[experimental] Sn (enthalpy of atomization): cohesive energy = 302 kJ/mol
[experimental] Ti (standard atomisation enthalpy): cohesive energy = 469 kJ/mol
[experimental] Sc (standard enthalpy of atomisation): cohesive energy = 378 kJ/mol
[experimental] Li (bcc, standard enthalpy of atomization, 298 K): cohesive energy = 159 kJ/mol
[experimental] B (standard enthalpy of atomisation, 298 K): cohesive energy = 563 kJ/mol
[experimental] Cs (Im-3m, A2 (bcc), enthalpy of sublimation at 298 K, 298 K): cohesive energy = 76 kJ/mol
[experimental] Ge (Fd-3m, diamond): cohesive energy = 374 kJ/mol
[experimental] MgSO4 (atomisation enthalpy at 298 K, 298.15 K): cohesive energy = 2710 kJ/mol
[experimental] Mg (energy of sublimation): cohesive energy = 150 kJ/mol
[experimental] Mn (I-43m, α, A12, enthalpy of sublimation at 298 K, 298 K): cohesive energy = 283 kJ/mol
[experimental] Sr (enthalpy of atomisation at 298 K, not 0 K, 298 K): cohesive energy = 164 kJ/mol
[experimental] W (standard enthalpy of atomization, 298 K): cohesive energy = 850 kJ/mol
[experimental] Hf (heat of sublimation at 25 C, 298 K): cohesive energy = 611 kJ/mol
[experimental] Au (ccp, atomization enthalpy at 298.15 K, not 0 K, 298.15 K): cohesive energy = 369 kJ/mol
[experimental] Rb (standard enthalpy of sublimation): cohesive energy = 86 kJ/mol
[experimental] Ra (atomisation enthalpy at 298 K, 298 K): cohesive energy = 162 kJ/mol